It takes approximately 4.16 eV to lift an electron across the gap of CaSiN2 (orthorhombic). Ca2Pb is characterized by a gap of 0.46 eV.